Reported measurements

composition, source, defect level below the conduction band [eV]
"GaP (acceptor, one of two levels, for Fe)", measured, 0.26
"SiC (6H, for Cr)", measured, 0.54